| formula | cohesive energy [kJ/mol], lab-measured |
|---|---|
| Dy (enthalpy of atomisation at 298.15 K, 298.15 K) | 290 |
| Ca (heat of atomization at 25 C, 298 K) | 178 |
| GeS | 715 |
| Pb (standard enthalpy of atomisation) | 195 |
| MnSe (α, 0 K) | 698 |
| In (atomisation enthalpy at 298 K, 298 K) | 243 |
| Mg (atomization enthalpy at 0 K, 0 K) | 145 |
| Ga (atomization enthalpy at 298 K, not 0 K, 298 K) | 272 |
| Y (enthalpy of sublimation) | 425 |
| Yb (enthalpy of atomization at 298 K, from standard state, 298 K) | 152 |
| Ir (heat of atomization at 298 K, 298 K) | 690 |
| NaOH (298 K) | 1000 |
| Pu (enthalpy of atomization at 298 K, from standard state, 298 K) | 364 |
| Cu (fcc, atomisation enthalpy at 298 K, 298 K) | 339 |
| Tl (atomisation enthalpy at 298 K, 298 K) | 180 |
| Pb (sublimation enthalpy) | 195 |